Measured properties

[measured] Mg2GeO4 (olivine, 298 K): elastic constant C23 = 66 GPa
[measured] SrSO4 (celestite, 298 K): elastic constant C23 = 62 GPa
[measured] CaMgSi2O6 (diopside, 298 K): elastic constant C23 = 57 GPa
[measured] SnF2 (monoclinic, Cartesian axes 1 along a, 2 along b, 293 K): elastic constant C23 = 14.84 GPa
[measured] Mg2SiO4 (forsterite, 298 K): elastic constant C23 = 73.8 GPa
[measured] Al5SiO9.5 (mullite, 298 K): elastic constant C23 = 135 GPa
[measured] Na2SO4 (thenardite, 298 K): elastic constant C23 = 16.8 GPa
[measured] MgSiO3 (orthorhombic perovskite, 298 K): elastic constant C23 = 139 GPa
[measured] Ga2O3 (β, 298 K): elastic constant C23 = 78 GPa
[measured] Mg0.8Fe0.2SiO3 (orthorhombic pyroxene, 298 K): elastic constant C23 = 46 GPa
[measured] Ba2NaNb5O15 (orthorhombic 2mm): elastic constant C23 = 52 GPa
[measured] Ba2NaNb5O15: elastic constant C23 = 52 GPa
[measured] MgSiO3 (enstatite, orthorhombic pyroxene, 298 K): elastic constant C23 = 53 GPa
[measured] MgSiO3 (perovskite (orthorhombic), 298 K): elastic constant C23 = 139 GPa
[measured] NaNO2 (orthorhombic): elastic constant C23 = 14.6 GPa
[measured] Na2Al2Si3O10(H2O)2 (natrolite, 298 K): elastic constant C23 = 36.9 GPa